Values from experiment

Researchers measured K2S2O5 and found that its formation enthalpy is -370.2 kcal/mol. Researchers measured GaAs (298 K) and found that its formation enthalpy is -19.8 kcal/mol.